Values from experiment

HgSO4 (298 K) | experimental | formation enthalpy -704.17 kJ/mol
Se (monoclinic, from thermodynamic cycle, relative to trigonal Se, 298.15 K) | experimental | formation enthalpy 2.14 kJ/mol
CaS (298 K) | experimental | formation enthalpy -478.3 kJ/mol
SiO2 (coesite) | experimental | formation enthalpy -906 kJ/mol
Bi2S3 (bismuthinite, 298 K) | experimental | formation enthalpy -141.8 kJ/mol
ZnBr2 (298 K) | experimental | formation enthalpy -328.7 kJ/mol
BeSO4(H2O)4 (tetragonal, 298.15 K) | experimental | formation enthalpy -2423.8 kJ/mol
TiBr3 (R-3, 298 K) | experimental | formation enthalpy -546.4 kJ/mol
Ce2O3 (hexagonal, α, 298.15 K) | experimental | formation enthalpy -1796.2 kJ/mol
CaH2 (298 K) | experimental | formation enthalpy -186.9 kJ/mol
ZnO2 | experimental | formation enthalpy -300 kJ/mol
Mn3O4 (nonstoichiometric compound, 298 K) | experimental | formation enthalpy -1387 kJ/mol
RbCl (298 K) | experimental | formation enthalpy -435.5 kJ/mol
FeSi (298 K) | experimental | formation enthalpy -78.659 kJ/mol
CoSb (NiAs type, 298 K) | experimental | formation enthalpy -41.9 kJ/mol
Al(OH)3 (P21/c, gibbsite, 298 K) | experimental | formation enthalpy -1293 kJ/mol
FeCl3 (298 K) | experimental | formation enthalpy -392 kJ/mol
Mn5N2 (298 K) | experimental | formation enthalpy -234 kJ/mol
Na2O2 (298 K) | experimental | formation enthalpy -511.7 kJ/mol
InI (298 K) | experimental | formation enthalpy -116.4 kJ/mol
CdSO4(H2O) (monoclinic, 298 K) | experimental | formation enthalpy -1240 kJ/mol
NaOH (α, 298 K) | experimental | formation enthalpy -426.6 kJ/mol
XeF4 (solid, 298 K) | experimental | formation enthalpy -267 kJ/mol
MnS (α, cubic, 298 K) | experimental | formation enthalpy -214 kJ/mol
PbO (yellow) | experimental | formation enthalpy -215 kJ/mol
KClO4 (298 K) | experimental | formation enthalpy -434 kJ/mol
CdBr2 (298 K) | experimental | formation enthalpy -316 kJ/mol
CrCl3 (298 K) | experimental | formation enthalpy -563.54 kJ/mol
Bi2Te3 (298 K) | experimental | formation enthalpy -84.5 kJ/mol
CaSO4(H2O)0.5 (β, 298 K) | experimental | formation enthalpy -1572 kJ/mol
As2S3 (orpiment, 298.15 K) | experimental | formation enthalpy -85.8 kJ/mol
SrMg2 (Laves phase) | experimental | formation enthalpy -21.3 kJ/mol